Cu0.71Zn0.29 (573 K) by measurement -> thermal conductivity 114 W/(m K)
Ga (Cmce, α-Ga) by measurement -> thermal conductivity 33.5 W/(m K)
Cd (373 K) by measurement -> thermal conductivity 90.3 W/(m K)
SrB6 (293 K) by measurement -> thermal conductivity 26.4 W/(m K)